Reported measurements

Task: give the experimental result for Cu2GeS3 (β, cubic).
Answer: unit cell a = 5.3 Å

Q: What unit cell has been measured for Bi2Sr2CaCu2O8 (2212, orthorhombic Amaa)?
A: a = 5.4 Å, b = 5.4 Å, c = 30.9 Å.

Task: give the experimental result for Ca4La6(SiO4)6F2 (P63/m, apatite).
Answer: unit cell a = 9.65 Å, c = 7.14 Å

Q: What unit cell has been measured for Pb2Ge(SeO3)4 (monoclinic)?
A: a = 8.97 Å, b = 6.63 Å, c = 9.26 Å.

Q: What unit cell has been measured for Al65Cu20Fe10Mn5 (one-dimensional quasicrystal, second of three variants)?
A: a = 41.4 Å, c = 12 Å.

Q: What unit cell has been measured for Nd(Co0.78Fe0.22)9Si2 (I41/amd, polycrystal, BaCd11-derived tetragonal, along c)?
A: c = 6.37 Å.

Task: give the experimental result for FeCl3(H2O)6 (hydromolysite).
Answer: unit cell a = 11.83 Å, b = 7.03 Å, c = 5.95 Å

Task: give the experimental result for CaCO3 (P63/mmc, vaterite).
Answer: unit cell a = 7.15 Å, c = 16.94 Å

Q: What unit cell has been measured for Eu2(SO4)3 (β, monoclinic, B2/b setting, unique axis c)?
A: a = 21.72 Å, b = 6.84 Å, c = 6.62 Å.

Task: give the experimental result for Fe2B (tetragonal).
Answer: unit cell a = 5.11 Å

Q: What unit cell has been measured for Ni(BF4)2(H2O)6 (hexagonal)?
A: a = 15.32 Å, c = 5.16 Å.

Task: give the experimental result for CsGdP2O7.
Answer: unit cell a = 7.92 Å, b = 11.07 Å, c = 8.82 Å